Values from experiment

Q: What defect level above the valence band has been measured for GaN (acceptor ionization energy, Ca-implanted and annealed, for Ca)?
A: 169 meV.

Task: give the experimental result for GaN (acceptor on Ga site, low concentration, for Zn).
Answer: defect level above the valence band 340 meV

Q: What defect level above the valence band has been measured for SiC (P63mc, 6H, acceptor, second of two levels, for Be, 300 to 1000 K)?
A: 600 meV.

Q: What defect level above the valence band has been measured for CuInSe2 (chalcopyrite, acceptor, for In vacancy)?
A: 50 meV.

Q: What defect level above the valence band has been measured for AlN (film, wurtzite, acceptor, for Zn)?
A: 740 meV.

Task: give the experimental result for SiC (P63mc, 4H, acceptor, cubic site, for B).
Answer: defect level above the valence band 647 meV

Task: give the experimental result for Si (interstitial Fe (tentative assignment), hole trap activation energy, FZ, annealed 1100 C 100 s, for Fe).
Answer: defect level above the valence band 450 meV

Task: give the experimental result for GaAs (acceptor, optical activation energy, slightly doped, for Ge).
Answer: defect level above the valence band 40 meV

Task: give the experimental result for GaN (acceptor, Ga site, activation energy, for Mg).
Answer: defect level above the valence band 200 meV

Task: give the experimental result for SiC (R3m, 15R, acceptor, cubic-like site, for Ga).
Answer: defect level above the valence band 311 meV

Task: give the experimental result for Ge (double acceptor, gamma-irradiated at 280 K, Sb doped, for divacancy-Sb complex).
Answer: defect level above the valence band 120 meV

Q: What defect level above the valence band has been measured for Hg0.85Cd0.15Te (double acceptor, annealed samples, for Hg vacancy)?
A: 9 meV.

Q: What defect level above the valence band has been measured for CuInSe2 (shallow acceptor, for Cu vacancy)?
A: 45 meV.

Task: give the experimental result for Ge (acceptor, ground state, for Zn-H complex).
Answer: defect level above the valence band 12.53 meV

Task: give the experimental result for ZnSe (film, acceptor, shallow, corrected to unstrained ZnSe, for N).
Answer: defect level above the valence band 111.3 meV

Task: give the experimental result for Al0.08Ga0.92N (acceptor, acceptor concentration 1.5e19 cm-3, for Mg).
Answer: defect level above the valence band 192 meV